Reported measurements

Mn3As (D0_d, a and b approximately equal) by measurement -> unit cell a = 3.78 Å, b = 3.78 Å
PuSb (fcc) by measurement -> unit cell a = 6.241 Å